Experimental results

- CaF2 (Fm-3m, fluorite, for F): interstitial migration energy (lab-measured) 0.8 eV
- CaF2 (for F): interstitial migration energy (lab-measured) 1.04 eV